Experiment gives LiNbO3 (r33, unclamped, 200 Hz-10 kHz, congruent, corrected for piezoelectric elongation, 298 K) a Pockels coefficient of 30.5 pm/V. Experiments find that GaAs (at 10600 nm, r41, clamped (high frequency)) has a Pockels coefficient of 1.5 pm/V. Experiments find that LiTaO3 (r42, unclamped (low frequency), 298 K) has a Pockels coefficient of 20 pm/V. Experiments find that Sr0.75Ba0.25Nb2O6 (effective rc, clamped) has a Pockels coefficient of 1090 pm/V. Experiments find that CdS (at 633 nm, r13, clamped, hexagonal 6mm) has a Pockels coefficient of 1.1 pm/V. Experiments find that (Pb(Mg0.3333Nb0.6667)O3)0.67(PbTiO3)0.33 (effective linear coefficient r_c) has a Pockels coefficient of 182 pm/V. Experiment gives CdTe (at 1000 nm, cubic (-43m), r41, unclamped) a Pockels coefficient of -4.5 pm/V. Experiments find that GdCa4O(BO3)3 (at 632.8 nm, r33, unclamped, 298 K) has a Pockels coefficient of 2 pm/V. Experiment gives ZnS a Pockels coefficient of 1.5 pm/V. Experiment gives CdTe (F-43m, zincblende, r41) a Pockels coefficient of 5 pm/V. Experiments find that RbH2PO4 (at 546 nm, r41) has a Pockels coefficient of 9 pm/V. Experiment gives SrB4O7 (at 633 nm, r42 (printed r232), 295 K) a Pockels coefficient of 0.33 pm/V. Experiment gives LiNbO3 (at 633 nm, r222 (r22), unclamped, absolute value, congruent doped with 0.25 mol% In, 298 K) a Pockels coefficient of 5.5 pm/V. Experiments find that GaPO4 (at 632.8 nm, low-temperature form, point group 32, r41, unclamped, right-handed crystal, IEEE 176-1987 sign, 298 K) has a Pockels coefficient of -0.62 pm/V. Experiments find that NH4H2PO4 (at 632.8 nm, r41, unclamped) has a Pockels coefficient of 24 pm/V. Experiment gives CsH2AsO4 (r41, low frequency, unclamped) a Pockels coefficient of 14.8 pm/V. Experiments find that RbH2AsO4 (r63, unclamped) has a Pockels coefficient of 13 pm/V. Experiments find that Bi12SiO20 (at 515 nm, r41) has a Pockels coefficient of 4.51 pm/V.